## Co3S4 (298 K)
Measured results
formation enthalpy: -359 kJ/mol

## ZnCO3 (R-3c, smithsonite, 298 K)
Measured results
formation enthalpy: -813 kJ/mol